Values from experiment

## Y2Co7B3 (Co 2c site, for Co, 4.2 K)
Measured results
hyperfine field: 15.6 T

## Fe3Si (Fm-3m, DO3, first of two Fe sites, for Fe)
Measured results
hyperfine field: 31 T

## Pr2Fe17 (R-3m, Th2Zn17 type, 9d site, second of two inequivalent sextets, for Fe, 225 K)
Measured results
hyperfine field: 22.7 T

## Gd3Co11B4 (3g site, for Co, 4.2 K)
Measured results
hyperfine field: 0.9 T

## Fe0.89S (pyrrhotite, octahedral Fe2+, 41% component, for Fe, 285 K)
Measured results
hyperfine field: 30.2 T

## Tb3Fe26Cr3 (polycrystal, site group 3 (Fe8, Fe9), for Fe, 4.2 K)
Measured results
hyperfine field: 26.5 T

## Fe2.75Cr0.25Al0.5Si0.5 (Fe with 3 Fe nearest neighbours, for Fe, 298 K)
Measured results
hyperfine field: 14.87 T

## Fe3O4 (powder, magnetite, sextet with isomer shift 0.67 mm/s, airborne particles, for Fe)
Measured results
hyperfine field: 46 T

## HoCo12B6 (18h site, 57Fe-doped, for Fe, 4.2 K)
Measured results
hyperfine field: 15.5 T

## Fe3O4 (magnetite, sextet with isomer shift 0.81 mm/s, for Fe, 77 K)
Measured results
hyperfine field: 49.9 T

## FeOOH (feroxyhite (δ'), for Fe, 298 K)
Measured results
hyperfine field: 42 T

## Fe3O4 (tetrahedral site, Fe3+, for Fe, 298 K)
Measured results
hyperfine field: 50 T

## Er3Fe5O12 (garnet, tetrahedral A site, for Fe)
Measured results
hyperfine field: 48.5 T

## FeNi3 (average field, ordered, order parameter S = 0.89, for Fe)
Measured results
hyperfine field: 27.7 T

## Fe2B (for B, 4.2 K)
Measured results
hyperfine field: 2.94 T

## Fe2.875Cr0.125Al0.5Si0.5 (Fe with 8 Fe nearest neighbours (B site), for Fe, 298 K)
Measured results
hyperfine field: 29.29 T

## Fe (bcc, nanocrystalline bcc grains in annealed amorphous Fe-M-B-Cu ribbons, for Fe, 298 K)
Measured results
hyperfine field: 32.95 T

## Fe2O3 (hematite, dilute 181Ta impurity at Fe site, just above Morin transition near 250 K, for Ta)
Measured results
hyperfine field: 10.7 T

## FeOOH (feroxyhite (δ), for Fe, 77 K)
Measured results
hyperfine field: 53.3 T

## La2Fe14B (8j2 site, for Fe, 298 K)
Measured results
hyperfine field: 33.4 T

## Fe2O3 (R-3c, hematite (α), weakly ferromagnetic state, for Fe, 77 K)
Measured results
hyperfine field: 53.5 T

## Mn0.5Mg0.5Fe2O4 (polycrystal, smaller-field, weaker of two overlapping sextets; approximate composition, for Fe, 293 K)
Measured results
hyperfine field: 44 T

## GdFe2 (Fd-3m, cubic Laves, for Fe, 80 K)
Measured results
hyperfine field: 22.6 T

## K2FeO4 (for Fe, 2.8 K)
Measured results
hyperfine field: 14.4 T